ZnO (in the basal plane) by measurement -> zone-centre TO phonon 406 cm⁻¹
KBr (Fm-3m, NaCl type) by measurement -> zone-centre TO phonon 113 cm⁻¹
CdSe0.85Te0.15 (P63mc, wurtzite, CdTe-like mode, average of A1 and E1, 300 K) by measurement -> zone-centre TO phonon 153 cm⁻¹
GaAs (4.2 K) by measurement -> zone-centre TO phonon 273.3 cm⁻¹
NaI (Fm-3m, NaCl structure, 100 K) by measurement -> zone-centre TO phonon 120 cm⁻¹
Si (unstrained calibration position) by measurement -> zone-centre TO phonon 520.07 cm⁻¹
SiC (P63mc, 2H, E1, planar optic) by measurement -> zone-centre TO phonon 799 cm⁻¹
CdTe (300 K) by measurement -> zone-centre TO phonon 141.7 cm⁻¹